Laboratory data

Task: give the experimental result for Gd (in the basal plane).
Answer: Curie-Weiss temperature 317 K

Q: What Curie-Weiss temperature has been measured for HoBa2Cu3O7 (orthorhombic 1-2-3)?
A: -10.3 K.

Task: give the experimental result for Gd.
Answer: Curie-Weiss temperature 317 K

Task: give the experimental result for CuCl2 (monoclinic).
Answer: Curie-Weiss temperature -109 K

Q: What Curie-Weiss temperature has been measured for CuSO4(H2O)5 (field parallel to the near-uniaxial magnetic axis)?
A: -4.5 K.

Task: give the experimental result for EuI2 (monoclinic).
Answer: Curie-Weiss temperature 5 K

Task: give the experimental result for TbCoSi3.
Answer: Curie-Weiss temperature -22 K

Q: What Curie-Weiss temperature has been measured for Tb2O2SO4 (powder)?
A: -5.6 K.